| composition | refractive index, lab-measured |
|---|---|
| K4MnCl6 (at 589 nm, chloromanganokalite, middle principal value) | 1.6 |
| SiO2 (at 589 nm, high-temperature quartz, high-temperature form, in the basal plane) | 1.5 |
| KNbO3 (at 532.1 nm, orthorhombic, along b, 298 K) | 2.4 |
| KAlSi3O8 (at 589 nm, sanidine, middle principal value) | 1.5 |
| B2O3 (amorphous, at 589 nm, fused glass) | 1.5 |
| KI (Tl-activated) | 1.6 |
| CaCO3 (R-3c, at 670.8 nm, calcite, Li alpha line, along c) | 1.5 |
| GaAs (at 4000 nm) | 3.3 |
| MgSO4(H2O) (at 589 nm, kieserite, greatest principal value) | 1.6 |
| BaTiO3 (at 546 nm, tetragonal 4mm, along c) | 2.4 |
| NaCaAlF6(H2O) (at 589 nm, thomsenolite, greatest principal value) | 1.4 |
| P4O10 (at 589 nm, O-form, orthorhombic, least principal value) | 1.5 |
| SrCO3 (Pnma, at 589 nm, strontianite, aragonite type, vibration along c, least principal value) | 1.5 |
| KNd(MoO4)2 (at 589 nm) | 1.9 |
| Rb2Mg(SO4)2(H2O)6 (at 589 nm, monoclinic Tutton's salt, least principal value) | 1.5 |
| H2O (at 3200 nm, ice, 180 K) | 1.9 |
| Ba2NaNb5O15 (at 501.7 nm, greatest principal value, 293 K) | 2.4 |
| Al2SiO5 (P-1, at 589 nm, kyanite, average over directions) | 1.7 |
| TiO2 (P42/mnm, rutile, mean index) | 2.7 |
| MgCl2(H2O)6 (at 589 nm, bischofite, middle principal value) | 1.5 |
| KBr (Fm-3m, at 589 nm, NaCl structure, 298 K) | 1.6 |
| KAl3Si3O10(OH)2 (at 589 nm, muscovite, least principal value) | 1.6 |
| Cr2(SO4)3(H2O)18 (at 589 nm, 298 K) | 1.6 |
| CaFeSi2O6 (at 589 nm, hedenbergite (clinopyroxene), anisotropic crystal) | 1.7 |
| Fe3(AsO4)2(H2O)8 (P-1, at 589 nm, symplesite, middle principal value) | 1.7 |
| ZnS (at 630 nm, uniaxial polymorph, in the basal plane) | 2.4 |
| Li3KSn2Si12O30 (at 589 nm, brannockite, single value) | 1.6 |
| BeAl2O4 (at 589 nm, chrysoberyl, natural gem, greatest principal value) | 1.8 |
| P2O5 (amorphous) | 1.5 |
| K0.8Na0.2Ba2Nb5O15 (at 532.1 nm, along c) | 2.2 |
| LiCs(NO3)2 (at 589 nm, least principal value) | 1.5 |
| Bi2O3 (film, at 550 nm, reactively sputtered film) | 2.5 |